Reported measurements

As measured, Mo (Im-3m, polycrystal, bcc, cast two inch section) is found to have a density of 10.2 g/cm³.
Bi2Fe4O9 (Pbam, ceramic, orthorhombic) was studied experimentally, and its density equals 6.51 g/cm³.
W (bcc, marked uncertain, 298 K) was studied experimentally, and its density equals 19.35 g/cm³.
As measured, Se (A8) is found to have a density of 4.79 g/cm³.
As measured, Fe2S4O15(H2O)9 (rhomboclase) is found to have a density of 2.172 g/cm³.
H2O (hexagonal ice, specific gravity of mineral) was studied experimentally, and its density equals 0.92 g/cm³.
As measured, PrCl3(H2O)7 (triclinic, 290 K) is found to have a density of 2.25 g/cm³.
Hf (P63/mmc, hcp, 293 K) was studied experimentally, and its density equals 13.09 g/cm³.
As measured, Mn0.33NbS2 (hexagonal) is found to have a density of 4.7 g/cm³.
Y2SiO5 (C2/c, Ce-doped, from X-rays, 298 K) was studied experimentally, and its density equals 4.4 g/cm³.
S (α, orthorhombic, 298 K) was studied experimentally, and its density equals 2.065 g/cm³.
NaAl(PO4)F (C2/c, lacroixite) was studied experimentally, and its density equals 3.29 g/cm³.